Values from experiment

| composition | density [g/cm³], lab-measured |
|---|---|
| Fe0.452Ni0.548 | 8.25 |